Measured properties

compound & method & work function [eV] \\
\hline
Ta (Im-3m, bcc) & experiment & 4.19 \\
Cu3BiS3 (film, wittichenite, sputter-cleaned surface) & experiment & 4.79 \\
Y (polycrystal) & experiment & 3.2 \\
Ag & experiment & 4.47 \\